{"formula": "Ru", "source": "experimental", "Young's modulus [GPa]": 432}
{"formula": "Al61Cr12Ti27", "source": "experimental", "Young's modulus [GPa]": 178}
{"formula": "CrN (298 K)", "source": "experimental", "Young's modulus [GPa]": 400}
{"formula": "Cu6Sn5 (η)", "source": "experimental", "Young's modulus [GPa]": 113}